W₃Re is a metal (Eg = 0 eV).

Re₂Sc is metallic, so its forbidden gap is 0 eV.

ReSi1.75 possesses a forbidden gap of 0.15 eV.

The forbidden gap of Hf₅Re₂₄ is 0 eV, as it is metallic.